Values from experiment

[measured] Ba0.85Ca0.15Ti0.9Hf0.1O3 (ceramic, rhombohedral-orthorhombic-tetragonal phase boundary, 298 K): static permittivity = 4200
[measured] Bi2S3 (orthorhombic, along c): static permittivity = 120
[measured] ZnGeP2 (I-42d, at 10-70 MHz, along c): static permittivity = 12
[measured] Nd2BaZn0.25Cu0.75O5 (ceramic, microwave frequency (GHz)): static permittivity = 18.1